Experimental results

- Bi2O3 (P21/c, α): band gap (experimental) 2.9 eV
- Y2O3: band gap (experimental) 5.9 eV